Values from experiment

Pb5(AsO4)3Cl (mimetesite) was studied experimentally, and its birefringence equals 0.015.
Mg3Si2O5(OH)4 (at 589 nm, antigorite) was studied experimentally, and its birefringence equals 0.007.
PbO was studied experimentally, and its birefringence equals 0.13.
As measured, Al2SiO5 (Pnma, at 589 nm, sillimanite) is found to have a birefringence of 0.02.
Sb2O3 (Pccn, valentinite) was studied experimentally, and its birefringence equals 0.17.
CsHgCl3 (at 589 nm) was studied experimentally, and its birefringence equals 0.002.
As measured, PbO (at 671 nm, massicot, greatest minus least index, Li light) is found to have a birefringence of 0.2.
SrCO3 (Pnma, at 589 nm, strontianite) was studied experimentally, and its birefringence equals 0.148.
As measured, ZrSiO4 (at 589 nm, zircon, high type) is found to have a birefringence of 0.059.
As measured, Al2SiO5 (at 589 nm, kyanite) is found to have a birefringence of 0.012.
As measured, CaSO4(H2O)2 (at 589 nm, gypsum, gamma minus alpha) is found to have a birefringence of 0.009.
Ca2Al2SiO7 (at 589 nm, gehlenite, approximate value) was studied experimentally, and its birefringence equals 0.011.
As measured, K3B6O10Cl (at 1064 nm) is found to have a birefringence of 0.0464.
SiO2 (at 589 nm, α-tridymite) was studied experimentally, and its birefringence equals 0.004.
As measured, AgGaSe2 (at 10600 nm) is found to have a birefringence of 0.033.
Sb2S3 (Pnma, at 431 nm, stibnite, difference of two measured principal indices) was studied experimentally, and its birefringence equals 0.37.